- Hg0.7Cd0.3Te (Bridgman-grown): Young's modulus (experimental) 42 GPa